Measured properties

## Dy0.33Ho0.33Er0.33Ni (Pnma, polycrystal, FeB type, in 5 kOe field)
Measured results
Curie temperature: 40 K

## Tb0.834Y0.166
Measured results
Curie temperature: 100 K

## Ni0.923Cr0.077
Measured results
Curie temperature: 235 K

## MnCr2O4 (ferrimagnetic ordering)
Measured results
Curie temperature: 43 K

## Co2VAl (L21/B2)
Measured results
Curie temperature: 310 K

## NdCo12B6 (R-3m)
Measured results
Curie temperature: 155 K

## Fe (99.9% Fe)
Measured results
Curie temperature: 1043 K

## Gd1.39Y1.62Pb0.03Fe4.13Mn0.64Ga0.20O12 (film, (110) epitaxial garnet film)
Measured results
Curie temperature: 463 K

## Fe75B10Si15 (amorphous)
Measured results
Curie temperature: 710 K

## CoMnO3 (R-3, ilmenite)
Measured results
Curie temperature: 391 K

## Co2NbSn (Fm-3m, L2_1)
Measured results
Curie temperature: 119 K

## SrRuO3
Measured results
Curie temperature: 165 K

## TbAl2
Measured results
Curie temperature: 111 K

## GdCd2 (α)
Measured results
Curie temperature: 129 K

## Tb3Al2 (polycrystal, essentially antiferromagnetic below 10 K)
Measured results
Curie temperature: 190 K

## Fe3C (θ)
Measured results
Curie temperature: 483 K

## MnP
Measured results
Curie temperature: 290.7 K

## Sm(Fe0.8Co0.2)11Ti (I4/mmm, ThMn12 type)
Measured results
Curie temperature: 800 K

## Gd2Co17
Measured results
Curie temperature: 1213 K

## GdRh4B4 (magnetic ordering temperature from susceptibility cusp, zero pressure)
Measured results
Curie temperature: 5.74 K

## Fe0.938Au0.062
Measured results
Curie temperature: 1040 K

## Fe3B7O13Cl (boracite, weak ferromagnet)
Measured results
Curie temperature: 11.5 K

## Ni (Fm-3m, fcc)
Measured results
Curie temperature: 629 K

## YCo10Mo2 (I4/mmm, ThMn12 type)
Measured results
Curie temperature: 730 K

## HoAl2
Measured results
Curie temperature: 27 K

## Au4V
Measured results
Curie temperature: 52 K

## La0.9Hf0.1MnO3
Measured results
Curie temperature: 240 K

## Gd3Fe5O12 (Ia-3d, garnet)
Measured results
Curie temperature: 561 K

## Er (electrolysis-purified, 99.97 at.%)
Measured results
Curie temperature: 18.7 K

## PrFe4Sb12 (Im-3, filled skutterudite)
Measured results
Curie temperature: 5 K

## CrO2
Measured results
Curie temperature: 386 K

## Ni50Mn18.875Cu6.125Ga25 (approximate; first-order, coincides with martensitic transformation)
Measured results
Curie temperature: 299 K